Reported measurements

Experiments find that Be (P63/mmc, hcp, 298 K) has an elastic constant C12 of 20 GPa.

Experiments find that LiTaO3 (trigonal, 298 K) has an elastic constant C12 of 47 GPa.

Experiments find that Nb (adiabatic, 298 K) has an elastic constant C12 of 134 GPa.

Experiments find that Al2O3 (sapphire) has an elastic constant C12 of 164 GPa.

Experiment gives RbCl (300 K) an elastic constant C12 of 6.5 GPa.

Experiment gives Pd (Fm-3m, fcc, adiabatic, 300 K) an elastic constant C12 of 176 GPa.

Experiments find that MgAl2O4 (cubic) has an elastic constant C12 of 153 GPa.

Experiments find that Cu (293 K) has an elastic constant C12 of 123 GPa.

Experiments find that Mg1.89Si0.97H0.33O4 (Fd-3m, hydrous ringwoodite (γ)) has an elastic constant C12 of 92 GPa.

Experiment gives CdSe (298 K) an elastic constant C12 of 46 GPa.

Experiment gives Cu (80 K) an elastic constant C12 of 124 GPa.

Experiment gives EuF2 (Fm-3m, fluorite, 300 K) an elastic constant C12 of 43 GPa.